Task: give the experimental result for SrSO4 (celestite, isotropic average, 298 K).
Answer: shear modulus 21.5 GPa

Task: give the experimental result for Tm.
Answer: shear modulus 30.4 GPa